{"formula": "LiNbO3 (at 190.7 nm, in the basal plane)", "source": "experimental", "extinction coefficient": 1.48}
{"formula": "Al (at 193 nm)", "source": "experimental", "extinction coefficient": 2.2}
{"formula": "Si (at 413.3 nm)", "source": "experimental", "extinction coefficient": 0.269}
{"formula": "LiF (at 10000 nm)", "source": "experimental", "extinction coefficient": 0.0026}
{"formula": "Al (at 200 nm)", "source": "experimental", "extinction coefficient": 2.2}
{"formula": "Pd (film, at 292 nm)", "source": "experimental", "extinction coefficient": 2.229}
{"formula": "Hf (at 2384 nm, along c)", "source": "experimental", "extinction coefficient": 4.11}
{"formula": "InAs (at 488 nm, 298 K)", "source": "experimental", "extinction coefficient": 1.9}
{"formula": "C (at 589 nm, graphite)", "source": "experimental", "extinction coefficient": 1.5}
{"formula": "V (at 632.8 nm)", "source": "experimental", "extinction coefficient": 3.334}
{"formula": "Cu (at 500 nm)", "source": "experimental", "extinction coefficient": 2.56}
{"formula": "Au (at 589 nm, 300 K)", "source": "experimental", "extinction coefficient": 2.84}
{"formula": "Au (at 200 nm, 298 K)", "source": "experimental", "extinction coefficient": 1.12}
{"formula": "TiN0.4C0.6 (at 400 nm)", "source": "experimental", "extinction coefficient": 2}
{"formula": "SiO2 (amorphous, at 25000 nm)", "source": "experimental", "extinction coefficient": 0.397}
{"formula": "As10Ge30S60 (amorphous, film, at 632.8 nm, after halogen lamp exposure)", "source": "experimental", "extinction coefficient": 0.001}